[experimental] ErFeO3 (distorted perovskite): unit cell = a = 5.263 Å, b = 5.582 Å, c = 7.591 Å
[experimental] Er3Ni11Ge4 (P63/mmc, Sc3Ni11Si4 type): unit cell = a = 8.273 Å, c = 8.68 Å